In the laboratory, Zn2SiO4 (at 589 nm, willemite, in the basal plane) shows a refractive index of 1.695.
According to lab measurements, CsNd(SO4)2(H2O)4 (P21/c, at 665 nm, least principal value) has a refractive index of 1.53.
In the laboratory, As2S3 (amorphous, at 10000 nm) shows a refractive index of 2.3726.
According to lab measurements, Al2O3 (film, at 500 nm, evaporated film, average value, depends on substrate temperature) has a refractive index of 1.6.
According to lab measurements, MgHPO4(H2O)3 (middle principal value) has a refractive index of 1.518.
In the laboratory, TeO2 (paratellurite) shows a refractive index of 2.41.
In the laboratory, CaCO3 (R-3c, at 589 nm, calcite, natural, post-ore stage, in the basal plane) shows a refractive index of 1.6585.
In the laboratory, Be3Al2Si6O18 (at 589 nm, beryl, birefringent, single value) shows a refractive index of 1.59.